What is the band gap of PuBe₁₃? It has none, as it is a metal.

ReBe₂₂ is a metal, with no band gap.

The band gap of BeSe is around 4.2 eV.

Consider BeS, which has a band gap of 5.5 eV.